## NiSb (P63/mmc, at 470 nm, breithauptite, R'e, apparent extraordinary ray, along c)
Experimental results
reflectance: 37 %

## Au (at 600 nm)
Experimental results
reflectance: 91 %

## PbAgSb3S6 (at 580 nm, R1, minimum polarisation)
Experimental results
reflectance: 36 %

## Ni (film, at 1611 nm)
Experimental results
reflectance: 84 %

## Fe2SiO4 (at 589 nm, fayalite)
Experimental results
reflectance: 8.9 %

## Ni (at 4000 nm)
Experimental results
reflectance: 86 %

## Ir (at 9300 nm, polished, 15 degrees incidence, relative to silvered mirror, 298 K)
Experimental results
reflectance: 96 %

## Au (film, at 10000 nm, fresh vacuum-deposited surface)
Experimental results
reflectance: 98 %